Laboratory data

- Ni ((100) face): work function (measured) 4.84 eV
- BeO: work function (measured) 4.7 eV